Laboratory data

| formula | activation energy of diffusion [eV], experimental |
|---|---|
| Ni64In36 (P63/mmc, B8_2, for Ni, in the basal plane) | 2.31 |
| Zn (at 1 atm, for Zn, in the basal plane, 526 to 666 K) | 1.1231 |
| Ti (Im-3m, β, above about 1200 C, for Cr) | 2.8404 |
| Li2O (from Li+ jump frequency, undoped, for Li, 873 to 1053 K) | 1.1 |
| Al (rounded value, for Al) | 1.5 |
| Bi2Se3 (for Sb) | 1.27 |
| ZnFe2O4 (ceramic, for Zn, 1173 to 1623 K) | 3.7293 |
| Au (at 0.77-0.95 of melting point, for Cu) | 1.76 |
| CdTe (chemical interdiffusion coefficient, not tracer self-diffusion, for Cd, 873 to 1073 K) | 1.15 |
| Si (doubly negative defect contribution to intrinsic diffusivity, for P) | 4.37 |
| CdTe (self-diffusion, Cd saturated, for Cd, 783 to 1193 K) | 2.67 |
| Nb (for W, 2073 to 2473 K) | 3.98 |
| Ca2SiO4 (α', for Ca) | 2.8187 |
| W (for U) | 4.3 |
| Si (above about 800 C, for Ga) | 3.39 |
| W2C (for C, 1773 to 2123 K) | 3.686 |
| Fe (Im-3m, bcc, for Fe, 1067 to 1169 K) | 2.92 |
| Si (for Al, 1333 to 1513 K) | 3.39 |
| Pt (Fm-3m, fcc, first term of two-exponential fit, for Pt, 773 to 1998 K) | 2.64 |
| Si (interstitial diffusion, for K) | 0.76 |
| Ni (low-temperature regime, from jump frequencies in dilute Ni alloys, for H, 120 to 155 K) | 0.35 |
| Si (intrinsic, ion implant predeposition, for As) | 4.1 |
| GaP (F-43m, zinc blende, diffusion from gaseous phase, for Zn, 973 to 1573 K) | 2.1 |
| ZnO (oxygen pressure about 200 torr, for O, 1423 to 1673 K) | 4.1 |
| Ta (for C, 403 to 2613 K) | 1.6739 |
| NaCl (vacancy pair component, for Na, 823 to 1033 K) | 1.96 |
| CdSe (condition labelled I, undefined, for Cd, 873 to 1173 K) | 1.25 |
| CoSi2 (Fm-3m, polycrystal, CaF2 type, for Co, 973 to 1373 K) | 2.78 |
| SiC (for B, 2123 to 2523 K) | 5.6 |
| Nb (bcc, dilute solution, for C) | 1.431 |
| TiSi2 (film, lattice diffusion, for P) | 2 |
| Ni (for Au, 1173 to 1373 K) | 2.8187 |